KFe3(OH)6(SO4)2 (jarosite) | experimental | unit cell a = 7.29 Å, c = 17.16 Å
Ti(AlBr4)2 | experimental | unit cell a = 13.769 Å, b = 8.066 Å, c = 12.441 Å
ZnSO4(H2O)7 (goslarite) | experimental | unit cell a = 11.87 Å, b = 12.11 Å, c = 6.84 Å
CoAl2O4 (Fd-3m, spinel) | experimental | unit cell a = 8.112 Å
NdMnO3 (orthorhombic perovskite (GdFeO3 type)) | experimental | unit cell a = 5.38 Å, b = 5.854 Å, c = 7.557 Å
Rb2Hg7 (hexagonal) | experimental | unit cell a = 6.844 Å, c = 6.577 Å
Cd0.8In0.2Ni0.2Cr1.8S4 (Fd-3m, spinel) | experimental | unit cell a = 10.251 Å
ThPTe (powder, pseudo-tetragonal cell, 296 K) | experimental | unit cell a = 4.25 Å, c = 17.268 Å
InSb (F-43m, zinc blende) | experimental | unit cell a = 6.5 Å
Al2O3 (R-3c, α, corundum) | experimental | unit cell a = 4.754 Å, c = 12.99 Å
ScAuSn (F-43m, powder, MgAgAs type) | experimental | unit cell a = 6.422 Å
NiSO4(H2O)6 (β, monoclinic) | experimental | unit cell a = 9.84 Å, b = 7.17 Å, c = 24 Å
GaN (P63mc, wurtzite) | experimental | unit cell a = 3.192 Å, c = 5.183 Å
CrNb4Se8 (P63/mmc, powder, Co1/4NbSe2 type) | experimental | unit cell c = 12.57 Å
LiCa(NH2)3(BH3)2 (monoclinic) | experimental | unit cell a = 7.302 Å, b = 12.551 Å, c = 5.059 Å
LaCuSn (P6/mmm, AlB2 type) | experimental | unit cell a = 4.582 Å, c = 4.082 Å
Na3NdSi6O15(H2O)2 | experimental | unit cell a = 7.385 Å, b = 30.831 Å, c = 7.117 Å
MnInCrS4 (Fd-3m, spinel) | experimental | unit cell a = 10.418 Å
Cr2Zr (hexagonal) | experimental | unit cell c = 8.262 Å
MgSO4(H2O)4 (leonhardite, monoclinic) | experimental | unit cell a = 5.922 Å, b = 13.604 Å, c = 7.905 Å
Sr(Mg0.33Sb0.67)O3 ((NH4)3FeF6 type ordered perovskite) | experimental | unit cell a = 7.96 Å
NiZn (Pm-3m, CsCl type) | experimental | unit cell a = 2.91 Å
Nd1.5Ba1.5Cu3O7 (ceramic, tetragonal Nd-123, oxygen-annealed, O content nominal) | experimental | unit cell a = 3.884 Å, c = 11.607 Å
Mg3MnNi2 (Fd-3m, powder, Ti2Ni type) | experimental | unit cell a = 11.56 Å
Tl2Ba2CaCu2O8 (I4/mmm, some Tl/Ca site mixing) | experimental | unit cell a = 3.855 Å, c = 29.318 Å
Sc2(MoO4)3 (powder, monoclinic, low-temperature phase, below 178 K) | experimental | unit cell a = 16.227 Å, b = 9.581 Å, c = 18.921 Å
Dy2O2SO4 (powder, orthorhombic) | experimental | unit cell c = 12.76 Å
Cu3(CO3)2(OH)2 (azurite) | experimental | unit cell a = 5.015 Å, b = 5.848 Å, c = 10.349 Å
Nb5Ga4 (P63/mcm, Ga4Ti5 type) | experimental | unit cell a = 7.963 Å, c = 5.411 Å
CdO (Fm-3m, rocksalt) | experimental | unit cell a = 4.7 Å
Yb (Im-3m, β, bcc, high-temperature phase, stable above 1073 K) | experimental | unit cell a = 4.44 Å
CuSbS2 (chalcostibite) | experimental | unit cell a = 6.02 Å, b = 14.49 Å, c = 3.79 Å